Experimental results

composition	density (measured) [g/cm³]
Cl2 (solid)	2.1
U (P42/mnm, β, high-temperature phase, stable 666-774 C)	18.11
Sm2O2S (hexagonal)	6.9
KV(SO4)2(H2O)12 (cubic alum, 293 K)	1.783
Bi4Ti3O12	8.04
Al2(PO4)(OH)3 (augelite)	2.68
HfO2 (film, as-deposited ALD film at 200 C, 9.63 nm thick, on Si-OH terminated Si)	8.67
Ce2(SO4)3 (orthorhombic, 298 K)	3.912